{"formula": "RbH2AsO4 (r63)", "source": "experimental", "Pockels coefficient [pm/V]": 14.8}
{"formula": "BaTiO3 (tetragonal, r42 = r51)", "source": "experimental", "Pockels coefficient [pm/V]": 1700}
{"formula": "LiNbO3 (3m, r33, unclamped, near-stoichiometric Li/Nb=0.99)", "source": "experimental", "Pockels coefficient [pm/V]": 38.3}
{"formula": "CuCl (F-43m, zincblende, r41)", "source": "experimental", "Pockels coefficient [pm/V]": 2.2}
{"formula": "BaTiO3 (tetragonal, r42, clamped, 546-633 nm)", "source": "experimental", "Pockels coefficient [pm/V]": 820}
{"formula": "GaAs (at 900 nm, r41 = r52 = r63)", "source": "experimental", "Pockels coefficient [pm/V]": 1.1}
{"formula": "NH4H2PO4 (at 633 nm, r41 = r52)", "source": "experimental", "Pockels coefficient [pm/V]": 23.41}
{"formula": "RbH2PO4 (tetragonal (-42m), r63)", "source": "experimental", "Pockels coefficient [pm/V]": 15.5}